- CsNiCl3 (P63/mmc, hexagonal, for Ni): effective paramagnetic moment (measured) 3.41 μB
- Fe0.12Au0.88 (spin-glass alloy, clusters may enhance moment, for Fe): effective paramagnetic moment (measured) 11.4 μB
- U2.9Ni3Sn3.9 (I-43d, Y3Au3Sb4 type, modified Curie-Weiss fit above 25 K, for U): effective paramagnetic moment (measured) 2 μB
- (NH4)2Co(SO4)2(H2O)6 (for Co, 300 K): effective paramagnetic moment (measured) 5.1 μB
- (NH4)2CrBr4(H2O)2 (approximate, common value for the salt series, for Cr, 90 to 295 K): effective paramagnetic moment (measured) 4.8 μB
- EuF3 (Van Vleck paramagnet, typically evaluated at 300 K, for Eu): effective paramagnetic moment (measured) 3.29 μB
- Ti(H2O)6Cl3 (for Ti, 300 K): effective paramagnetic moment (measured) 1.79 μB
- Au49Al36Yb15 (1/1 approximant, Tsai-type, high-temperature fit, intermediate-valence Yb, for Yb): effective paramagnetic moment (measured) 3.96 μB
- Ni0.0119Mg0.9881O (powder, rock-salt, high-surface-area powder outgassed at 800 C, temperature-independent term subtracted, for Ni, 77 to 373 K): effective paramagnetic moment (measured) 3.42 μB
- Rb3Cr2Cl9 (for Cr): effective paramagnetic moment (measured) 3.77 μB
- Bi1.6Fe0.095Ti2O7 (Fd-3m, pyrochlore, oxygen-deficient, O7-δ; moment at the stated temperature, for Fe, 180 K): effective paramagnetic moment (measured) 5.69 μB
- CsIrF6 (effective moment at 298 K, not Curie-Weiss fit, for Ir, 298 K): effective paramagnetic moment (measured) 1.29 μB
- GdCo2Ge2 (I4/mmm, for Gd): effective paramagnetic moment (measured) 6.96 μB
- TbNi2B2C (for Tb, along c): effective paramagnetic moment (measured) 9.9 μB
- NaO2 (Fm-3m, I (NaCl type, disordered), per O2- ion, Curie-Weiss fit in phase I, for O): effective paramagnetic moment (measured) 1.97 μB
- Na2TiCl4 (for Ti, 298 K): effective paramagnetic moment (measured) 2.4 μB